{"formula": "Cu2ZnSnSe4 (tetragonal)", "source": "experimental", "density [g/cm³]": 5.7}
{"formula": "SnSO4 (calculated from X-ray cell)", "source": "experimental", "density [g/cm³]": 4.2}
{"formula": "TiO", "source": "experimental", "density [g/cm³]": 4.9}
{"formula": "PuC (face-centred cubic, 298 K)", "source": "experimental", "density [g/cm³]": 14}
{"formula": "Au (polycrystal)", "source": "experimental", "density [g/cm³]": 19}
{"formula": "Co (288 to 293 K)", "source": "experimental", "density [g/cm³]": 8.7}
{"formula": "PbS (Fm-3m, galena)", "source": "experimental", "density [g/cm³]": 7.6}
{"formula": "NiAl (approximate)", "source": "experimental", "density [g/cm³]": 5.9}
{"formula": "Pd2As (P2/m, palladoarsenide, X-ray density)", "source": "experimental", "density [g/cm³]": 11}
{"formula": "In(OH)3", "source": "experimental", "density [g/cm³]": 4.4}
{"formula": "SnI2 (C2/m)", "source": "experimental", "density [g/cm³]": 5.3}
{"formula": "Ag2S (293 K)", "source": "experimental", "density [g/cm³]": 7.3}
{"formula": "Ca3Cr2Si3O12 (uvarovite garnet)", "source": "experimental", "density [g/cm³]": 3.9}
{"formula": "W (true density)", "source": "experimental", "density [g/cm³]": 19}
{"formula": "Pu (α (simple monoclinic))", "source": "experimental", "density [g/cm³]": 20}
{"formula": "CaMgSi2O6 (diopside)", "source": "experimental", "density [g/cm³]": 3.3}